- Ag ((100) face, fcc): work function (lab-measured) 4.6 eV
- Au: work function (lab-measured) 5 eV
- UB12: work function (lab-measured) 2.9 eV
- W ((10 9 0) face, stepped vicinal surface, 2300 K): work function (lab-measured) 5.1 eV
- TiO2: work function (lab-measured) 5.1 eV
- Yb: work function (lab-measured) 2.6 eV
- Cr: work function (lab-measured) 4.4 eV
- C (graphite, approximate value): work function (lab-measured) 4.6 eV
- HfB2: work function (lab-measured) 3.9 eV
- Ni (film, as evaporated, unsintered): work function (lab-measured) 5 eV
- Ni (film, polycrystalline film): work function (lab-measured) 5 eV
- TbB6 (well-indexed samples; another measurement gives 3.26 eV): work function (lab-measured) 3 eV
- SrRuO3 (film): work function (lab-measured) 5.2 eV
- Ni ((100) face, fcc): work function (lab-measured) 4.9 eV
- Mo ((100) face, bcc): work function (lab-measured) 4.5 eV
- W2C: work function (lab-measured) 4.6 eV